Measured properties

| formula | density [g/cm³], measured |
|---|---|
| Mn2F5 (powder, X-ray density from the cell) | 3.93 |
| UO2(IO3)2(H2O) (β, pyramidal, 291 K) | 5.052 |
| PbCl2 (Pnma, cotunnite, specific gravity) | 5.8 |
| SnO2 (tetragonal) | 6.9 |